Reported measurements

formula & method & Néel temperature [K] \\
\hline
FeSiO3 (pyroxene, almost stoichiometric natural grains in lunar rock) & experiment & 41 \\
FeO(OH) (Pnma, goethite (α-FeOOH), approximate) & experiment & 385 \\
CeIr3Si2 (upper of two successive magnetic transitions) & experiment & 4.1 \\
HoCoSn & experiment & 7.8 \\